| composition | unit cell, measured |
|---|---|
| Ca5(PO4)3F (P63/m, apatite) | a = 9.38 Å, c = 6.86 Å |